Values from experiment

compound	refractive index (measured)
K2Mg(CO3)2(H2O)4 (at 589 nm, greatest principal value)	1.535